Reported measurements

Task: give the experimental result for (NH4)2Co(H2O)2(B6O7(OH)6)2(H2O)2 (triclinic cell).
Answer: unit cell a = 11.053 Å, b = 7.867 Å, c = 7.535 Å